compound, source, core-level binding energy [eV]
"In (4s1/2, for In)", experimental, 122
"SbSI ((110) face, 3d3/2, C 1s at 284.5 eV, for Sb, 293 K)", experimental, 538
"Pb2P2S6 (2s, C 1s at 285.0 eV, for S)", experimental, 226.1
"La (3d3/2, for La)", experimental, 853.2
"Ir (5s1/2, for Ir)", experimental, 96
"TiO2 (film, 2p3/2, for Ti)", experimental, 459.1
"CdTe (3d5/2, for Te)", experimental, 572.7
"Ni0.798Ir0.202 (4f7/2, relative to Fermi level, for Ir)", experimental, 60.4
"Sn2S3 (3d5/2, higher-energy of two Sn components, for Sn)", experimental, 486.37
"W (5s, for W)", experimental, 75
"WO3 (film, 1s, lattice oxygen, approximate, for O)", experimental, 529.3
"NiAl2O4 (powder, spinel, O 1s, C 1s reference at 284.6 eV, for O)", experimental, 531.3